Reported measurements

[measured] Ti6.98V88.42Fe4Zr0.6 (Im-3m, bcc, main phase of as-cast two-phase alloy, composition by EDS): unit cell = a = 3.044 Å
[measured] Na0.60CoO2 (powder, monoclinic, AABBCC oxygen packing): unit cell = a = 4.839 Å, b = 2.831 Å, c = 5.71 Å
[measured] Fe2P (trigonal): unit cell = a = 5.867 Å, c = 3.458 Å
[measured] CeAl4 (I4/mmm, D1_3): unit cell = a = 4.37 Å, c = 10.1 Å
[measured] (NH4)2CrO4 (monoclinic): unit cell = b = 6.27 Å, c = 7.66 Å
[measured] Ni2PSn (T5, Ni2PSn type): unit cell = b = 3.603 Å
[measured] ZnS (P63mc, wurtzite, artificial material): unit cell = a = 3.811 Å, c = 6.234 Å
[measured] Nb48Ni39Al13 (M): unit cell = a = 9.303 Å, b = 16.266 Å, c = 4.933 Å